Experimental results

As measured, Fe (P63/mmc, ε (hcp), Vinet fit to compression data to 304 GPa, extrapolated to zero pressure) is found to have a bulk modulus of 160.2 GPa. As measured, Ti2SC (MAX phase) is found to have a bulk modulus of 191 GPa. As measured, Xe (solid, 159 K) is found to have a bulk modulus of 1.48 GPa. As measured, BaF2 (Pnma, PbCl2 type) is found to have a bulk modulus of 51 GPa. As measured, Mn2SiO4 is found to have a bulk modulus of 129 GPa. As measured, H2O (ice VIII, extrapolated to zero pressure, same equation of state taken for ice VII and VIII, 100 K) is found to have a bulk modulus of 23.6 GPa. As measured, N (solid) is found to have a bulk modulus of 1.2 GPa. As measured, Ge3N4 (α) is found to have a bulk modulus of 178 GPa.